compound	elastic constant C44 (experimental) [GPa]
Nb (Im-3m, bcc, 298 K)	28.7
NaBrO3	15.06
Cu (Fm-3m, fcc)	75.4